compound, source, Vickers hardness [kgf/mm²]
CaSO4(H2O)2 (gypsum (selenite)), experimental, 60
Pd0.65Au0.20Cu0.10Pt0.05 (before hydrogen cycling), experimental, 120
"MgAl2O4 (Fd-3m, spinel)", experimental, 1200
"As2Se3 (amorphous, approximate)", experimental, 150
"CdSnAs2 (chalcopyrite, microhardness, load 0.2-0.5 N)", experimental, 385
"MoSi2 (polycrystal, spray-formed, annealed 1100 C 24 h)", experimental, 1093
"Pt (99.9% purity, 293 K)", experimental, 55
"WC ((1-101) face, hexagonal)", experimental, 1060
"Ti0.9557In0.0443 (P63/mmc, polycrystal, alpha, 10 wt% In, acicular martensitic microstructure)", experimental, 522.4
U (298 K), experimental, 190
Gd2O3, experimental, 480
"WTaMoNb (Im-3m, polycrystal, bcc, selective laser melted)", experimental, 828.6
"Si3N4 (ceramic, HV30, tool ceramic)", experimental, 2500
"Ag (polycrystal, 99.97% purity, 1073 K)", experimental, 5
Rh (HV 5), experimental, 130
Y, experimental, 40
TiSi2 (orthorhombic), experimental, 892
Mo0.9937Ir0.0063 (300 K), experimental, 212
NbN, experimental, 1400
"SiO2 (500 g load, normal to optical axis, in the basal plane)", experimental, 1103
"MgZn (second-phase crystals in Mg alloy, 523 K)", experimental, 157
"VC (cubic, 50 kg load)", experimental, 2900
NbB2 (hexagonal), experimental, 2600
Mo0.924Pt0.076 (411 K), experimental, 779
Mo0.9739Os0.0261 (77 K), experimental, 375
"PuBe13 (Fm-3c, NaZn13 type)", experimental, 565
"Ni0.894W0.106 (film, as-electrodeposited, nanocrystalline, 10.6 nm grains)", experimental, 702
PbTe (load-corrected true hardness), experimental, 41
"Ti70Nb15Si15 (amorphous, melt-quenched ribbon, 100 g load)", experimental, 560
"Si3N4 (ceramic, commercial dense grade)", experimental, 1500
SiO2 (1073 K), experimental, 300
BeO, experimental, 1470